| formula | bond length [Å], measured |
|---|---|
| FeAsS (arsenopyrite, for As-S) | 2.346 |
| Ce2O2S (P-3m1, La2O3 type, for Ce-O) | 2.36 |